Task: give the experimental result for Fe0.504Ti0.496 (for Fe, 1123 to 1373 K).
Answer: activation energy of diffusion 235.7 kJ/mol

Task: give the experimental result for Ti (α, for H, 298 to 373 K).
Answer: activation energy of diffusion 60.3 kJ/mol

Q: What activation energy of diffusion has been measured for Ni0.879Cu0.121 (for Cu, 1327 to 1533 K)?
A: 263.8 kJ/mol.

Q: What activation energy of diffusion has been measured for Ge (for Ge)?
A: 300 kJ/mol.

Task: give the experimental result for W (bcc, low-temperature part of curved Arrhenius plot, for W, 1705 to 3409 K).
Answer: activation energy of diffusion 525.8 kJ/mol

Task: give the experimental result for Fe78B13Si9 (amorphous, cathodic charging at 100 A/m2, for H).
Answer: activation energy of diffusion 37.6 kJ/mol

Task: give the experimental result for Al (for H, 753 to 913 K).
Answer: activation energy of diffusion 33.3 kJ/mol

Q: What activation energy of diffusion has been measured for TiC (for Ti)?
A: 737 kJ/mol.

Task: give the experimental result for Fe (α, for W).
Answer: activation energy of diffusion 265 kJ/mol

Q: What activation energy of diffusion has been measured for FeAl (Pm-3m, B2, near-stoichiometric B2, for Fe)?
A: 262 kJ/mol.

Q: What activation energy of diffusion has been measured for Fe (α, chemical diffusion, 10-20 at% Cr, for Cr, 1096 to 1713 K)?
A: 229.9 kJ/mol.

Task: give the experimental result for Zr (Im-3m, β, bcc, for Zr, 1173 to 1773 K).
Answer: activation energy of diffusion 118 kJ/mol

Task: give the experimental result for Ni (polycrystal, chemical diffusion, 0-9 at.% In, for In, 1173 to 1373 K).
Answer: activation energy of diffusion 206.4 kJ/mol

Task: give the experimental result for Mg1.8Fe0.2SiO4 (olivine, interdiffusion, cation exchange with basalt, oxygen pressure 1e-9 MPa, for Fe, along c, 1493 to 1623 K).
Answer: activation energy of diffusion 247 kJ/mol

Task: give the experimental result for ZnS (F-43m, sphalerite, representative literature value, for Zn).
Answer: activation energy of diffusion 145 kJ/mol

Q: What activation energy of diffusion has been measured for NbC (for Nb)?
A: 531 kJ/mol.

Task: give the experimental result for SiO2 (β quartz, tritium tracer from THO, 3.27E-5 OH/SiO2, for H, along c).
Answer: activation energy of diffusion 100 kJ/mol

Task: give the experimental result for Cu (polycrystal, for Sb, 1049 to 1349 K).
Answer: activation energy of diffusion 179.5 kJ/mol

Task: give the experimental result for Ti0.95U0.05 (γ, chemical interdiffusion, for Ti-U, 1223 to 1348 K).
Answer: activation energy of diffusion 126.5 kJ/mol

Task: give the experimental result for Na (polycrystal, for In, 293 to 363 K).
Answer: activation energy of diffusion 48.73 kJ/mol

Q: What activation energy of diffusion has been measured for Fe (γ (fcc), interstitial diffusion, for N)?
A: 168 kJ/mol.

Task: give the experimental result for Fe (for H, 1173 to 1673 K).
Answer: activation energy of diffusion 48.4 kJ/mol

Q: What activation energy of diffusion has been measured for ZrO2 (for O)?
A: 130 kJ/mol.

Q: What activation energy of diffusion has been measured for Cr0.26Fe0.74 (for Cr, 1223 to 1523 K)?
A: 203 kJ/mol.